{"formula": "K (bcc, 293 K)", "source": "experimental", "heat capacity [cal/(mol K)]": 6.65}
{"formula": "NaBH4 (298 K)", "source": "experimental", "heat capacity [cal/(mol K)]": 20.7}
{"formula": "P (yellow, 273 to 317 K)", "source": "experimental", "heat capacity [cal/(mol K)]": 5.5}
{"formula": "InSb (298 K)", "source": "experimental", "heat capacity [cal/(mol K)]": 12.3}
{"formula": "AlCl3 (298 K)", "source": "experimental", "heat capacity [cal/(mol K)]": 22}
{"formula": "SiC (mean value over a temperature interval, 298 K)", "source": "experimental", "heat capacity [cal/(mol K)]": 6.53}
{"formula": "ErCl3 (298 K)", "source": "experimental", "heat capacity [cal/(mol K)]": 23.811}
{"formula": "V2O3 (298 K)", "source": "experimental", "heat capacity [cal/(mol K)]": 24.8}
{"formula": "NaAlSi2O6(H2O) (analcite, 298 K)", "source": "experimental", "heat capacity [cal/(mol K)]": 50.17}
{"formula": "NaAlSi3O8 (albite, 298 K)", "source": "experimental", "heat capacity [cal/(mol K)]": 49}
{"formula": "UO2F2 (298 K)", "source": "experimental", "heat capacity [cal/(mol K)]": 24.63}
{"formula": "ZnS (F-43m, sphalerite, 298 K)", "source": "experimental", "heat capacity [cal/(mol K)]": 10.8}